Some typical values of the band gap are 3.57 eV for LiInS₂ and 1.55 eV for Ba₂BiInS₅.